Experiment gives CsBi4Te6 (C2/m, monoclinic) a melting point of 818 K.